According to lab measurements, HfSe2 (P-3m1, CdI2 type) has a unit cell of c = 6.155 Å. According to lab measurements, Ca4Fe2O6(NO3)2(H2O)10 (at 35% relative humidity) has a unit cell of a = 5.888 Å. In the laboratory, Re2Zr (P63/mmc, MgZn2 type (C14)) shows a unit cell of a = 5.27 Å, c = 8.635 Å. According to lab measurements, Ca (Fm-3m, ccp, 298 K) has a unit cell of a = 5.589 Å. According to lab measurements, Y6Fe23 (Fm-3m, powder, Th6Mn23 type) has a unit cell of a = 12.072 Å. In the laboratory, Tl2Ba2CuO6 (tetragonal, approximate) shows a unit cell of c = 23.2 Å. In the laboratory, MoS2 (molybdenite) shows a unit cell of a = 3.16 Å, c = 12.32 Å. In the laboratory, NaAlZr(PO4)2(OH)2(H2O) (wycheproofite, triclinic) shows a unit cell of a = 5.263 Å, b = 9.251 Å, c = 9.48 Å. According to lab measurements, Sn (I41/amd, β (white tin, A5), 296 K) has a unit cell of a = 5.819 Å, c = 3.175 Å. According to lab measurements, USi3 (Pm-3m, L12 type) has a unit cell of a = 4.034 Å. In the laboratory, TbAu2In (Im-3m, alpha-Fe type) shows a unit cell of a = 3.455 Å. In the laboratory, Cd0.035Mn0.965Se (Fm-3m, NaCl type, solid solution at the miscibility limit, equilibrated at 500 C) shows a unit cell of a = 5.469 Å. In the laboratory, FeOOH (β) shows a unit cell of b = 10.56 Å, c = 3.03 Å. In the laboratory, KNbO3 (perovskite, cubic perovskite cell) shows a unit cell of a = 4.02 Å. In the laboratory, Sm (rhombohedral) shows a unit cell of a = 3.626 Å, c = 26.18 Å. In the laboratory, RbCd4Ga5Se12 (hexagonal setting of rhombohedral cell) shows a unit cell of a = 14.356 Å, c = 9.774 Å. In the laboratory, V0.5Ti0.45Mo0.05 (β, bcc) shows a unit cell of a = 3.158 Å. According to lab measurements, Fe2O3 (Fd-3m, γ, spinel (maghemite)) has a unit cell of a = 8.33 Å. In the laboratory, C12Sr(NH3)2 (graphite intercalation compound, stacking repeat distance) shows a unit cell of c = 6.36 Å. According to lab measurements, Dy2O2Bi (I4/mmm, polycrystal, ThCr2Si2 type, nominal O amount 1.4) has a unit cell of a = 3.882 Å, c = 13.27 Å. According to lab measurements, Cu3WO6 (Pa-3) has a unit cell of a = 9.797 Å. In the laboratory, Fe4N (γ') shows a unit cell of a = 3.784 Å. In the laboratory, Ni12P5 (tI34) shows a unit cell of a = 8.646 Å, c = 5.07 Å. In the laboratory, CeO2 (powder, 293 K) shows a unit cell of a = 5.411 Å.